{"formula": "Cr3B2 (tetragonal)", "source": "measured", "melting point [°C]": 1960}
{"formula": "BiI3", "source": "measured", "melting point [°C]": 412}
{"formula": "H2S (triple point)", "source": "measured", "melting point [°C]": -85.7}
{"formula": "InP (F-43m, zincblende, under 18 atm vapour pressure)", "source": "measured", "melting point [°C]": 1068}
{"formula": "S (beta, monoclinic)", "source": "measured", "melting point [°C]": 115.21}
{"formula": "NbSi2", "source": "measured", "melting point [°C]": 1930}
{"formula": "EuSi2 (approximate)", "source": "measured", "melting point [°C]": 1499}
{"formula": "La2O3", "source": "measured", "melting point [°C]": 2300}
{"formula": "Ge (Fd-3m, diamond)", "source": "measured", "melting point [°C]": 942}
{"formula": "PbBr2 (orthorhombic)", "source": "measured", "melting point [°C]": 373}
{"formula": "Mo9O26 (high-temperature form II, incongruent (peritectic))", "source": "measured", "melting point [°C]": 780}
{"formula": "Mg2Al4Si5O18 (cordierite)", "source": "measured", "melting point [°C]": 1470}
{"formula": "CrCl3(H2O)6 (violet isomer, [Cr(H2O)6]Cl3)", "source": "measured", "melting point [°C]": 95}
{"formula": "Nd2Hf2O7 (approximate)", "source": "measured", "melting point [°C]": 2399}
{"formula": "Al (99.99%, annealed)", "source": "measured", "melting point [°C]": 660}
{"formula": "CrCl3(H2O)6", "source": "measured", "melting point [°C]": 95}
{"formula": "NaSi", "source": "measured", "melting point [°C]": 798}
{"formula": "TlBr", "source": "measured", "melting point [°C]": 480}
{"formula": "Hg4SiSe6 (congruent)", "source": "measured", "melting point [°C]": 771}
{"formula": "K2Ca2(SO4)3 (incongruent)", "source": "measured", "melting point [°C]": 1004}
{"formula": "NbSn2 (CuMg2 type, incongruent, peritectic)", "source": "measured", "melting point [°C]": 860}
{"formula": "Tl2WO4", "source": "measured", "melting point [°C]": 612}
{"formula": "Np (γ, bcc)", "source": "measured", "melting point [°C]": 639}
{"formula": "Si2H6", "source": "measured", "melting point [°C]": -132}